{"formula": "YBa2Cu3O7 (nominal composition, slightly oxygen deficient)", "source": "measured", "superconducting temperature [K]": 93}
{"formula": "Nb3Au (Pm-3n, A15, highest of several samples, quenched from melt and annealed)", "source": "measured", "superconducting temperature [K]": 11.1}
{"formula": "V3Ga", "source": "measured", "superconducting temperature [K]": 16}
{"formula": "CoSi2 (Fm-3m, C1)", "source": "measured", "superconducting temperature [K]": 1.4}